composition & method & optical gap [eV] \\
\hline
CeRu4P12 (filled skutterudite, optical) & experiment & 0.2 \\
EuS (Fm-3m, rock-salt, 300 K) & experiment & 1.65 \\